Experiments find that ZnCr2O4 (for Cr) has an activation energy of diffusion of 3.5 eV. Experiment gives Fe (γ, for Mn) an activation energy of diffusion of 2.6 eV. Experiments find that CdTe (Te saturation, for In, 928 to 973 K) has an activation energy of diffusion of 1.3 eV. Experiments find that Fe (Fm-3m, γ, for Mo) has an activation energy of diffusion of 2.2 eV.